By experiment, one obtains for Ca(Dy0.5Nb0.5)O3 (perovskite-type) a density of 5.5 g/cm³. Measurements on Gd (β, cubic, β phase) yield a density of 7.8 g/cm³. Measurements on Cr3C2 (orthorhombic) yield a density of 6.7 g/cm³. By experiment, one obtains for KI (specific gravity) a density of 3.1 g/cm³. Measurements on TiOF (P42/mnm, rutile, X-ray density) yield a density of 4.2 g/cm³. Measurements on BiO(OH)0.5Cl0.5 (P4/nmm, daubréeite, calculated from X-ray cell, OH:Cl approximately 1:1) yield a density of 7.6 g/cm³. Measurements on SiO2 (quartz, approximate value) yield a density of 2.6 g/cm³. By experiment, one obtains for Al (particle specific gravity) a density of 2.7 g/cm³. Measurements on Zr0.7916Gd0.2084O1.8958 (Fm-3m, fluorite) yield a density of 6.5 g/cm³. By experiment, one obtains for Si3N4 (ceramic, β, no additive, hot-pressed at 3 GPa, relative density 1.00) a density of 3.2 g/cm³. By experiment, one obtains for Ru (at STP) a density of 12 g/cm³. By experiment, one obtains for LiAl5Si3O10(OH)8 (P-1, cookeite, triclinic, calculated from X-ray cell) a density of 2.6 g/cm³. By experiment, one obtains for UBN (orthorhombic, X-ray density from lattice parameters) a density of 12 g/cm³. Measurements on Lu1.8Gd0.2SiO5 (Ce-doped) yield a density of 7.3 g/cm³. Measurements on Nb (bcc, theoretical density from unit cell, 298 K) yield a density of 8.6 g/cm³. Measurements on ZnIn2S4 (layered hexagonal) yield a density of 4.4 g/cm³. By experiment, one obtains for Hg2Cl2 (calomel, measured specific gravity) a density of 7.2 g/cm³. By experiment, one obtains for Cr (fibre or wire) a density of 7.2 g/cm³. By experiment, one obtains for Ni6Fe2(CO3)(OH)16(H2O)4 (reevesite, calculated from X-ray cell) a density of 2.9 g/cm³. Measurements on CdO (cubic) yield a density of 8.2 g/cm³. Measurements on Ni (polycrystal, 99.9% min, wrought) yield a density of 8.9 g/cm³. By experiment, one obtains for K4Pb6(PO4)4(SO4)2 (hexagonal, directly measured) a density of 5.3 g/cm³. Measurements on CaHPO4 (monetite, specific gravity) yield a density of 2.9 g/cm³. Measurements on Al6C3N2 (R-3m, X-ray density) yield a density of 3.1 g/cm³.